Values from experiment

formula & method & activation energy of diffusion [kcal/mol] \\
\hline
Ag0.869Cu0.131 (for Ag, 998 to 1103 K) & experiment & 38.3 \\